Values from experiment

## Y2O3 (1373 K)
Experimental results
microindentation hardness: 1.8 GPa

## VN
Experimental results
microindentation hardness: 15 GPa

## AlN (P63mc, wurtzite)
Experimental results
microindentation hardness: 18 GPa

## Ti0.834Nb0.145Al0.021N (film, arc-deposited coating under residual compressive stress, 298 K)
Experimental results
microindentation hardness: 38 GPa

## YB6 (load presumably 490 mN)
Experimental results
microindentation hardness: 32 GPa

## AgGaTe2
Experimental results
microindentation hardness: 2.5 GPa

## ZrC
Experimental results
microindentation hardness: 25 GPa

## BP (F-43m, sphalerite, low-temperature form)
Experimental results
microindentation hardness: 37 GPa

## TaC
Experimental results
microindentation hardness: 16 GPa

## Al2O3 (R-3c, corundum, dark-red ruby (Cr-doped), load 0.98 N)
Experimental results
microindentation hardness: 22 GPa

## AlAs (F-43m, sphalerite)
Experimental results
microindentation hardness: 5 GPa

## Al6Si2O13 (ceramic, mullite, grain size about 1 um)
Experimental results
microindentation hardness: 12 GPa